Experimental results

compound, source, melting point [K]
Ta2C (hexagonal), experimental, 3672
"Bi2Te3 (R-3m, tetradymite)", experimental, 858
Au (ITS-90 freezing point), experimental, 1337.3
"Ca3Al10O18 (orthorhombic, approximate)", experimental, 1995
PdCl2 (rhombohedral), experimental, 952.15
Pb, experimental, 599.1
Na2TiO3 (B), experimental, 1303
K, experimental, 336.7
In2O3, experimental, 2180
Na2CO3 (hexagonal), experimental, 1124
CSO (trigonal), experimental, 134.33
Ag4ZnGe2S7 (incongruent (peritectic)), experimental, 853
BaTi2O5 (incongruent), experimental, 1595
Al (fcc), experimental, 933.3
"Nb (Im-3m, bcc)", experimental, 2742
VN (cubic), experimental, 2303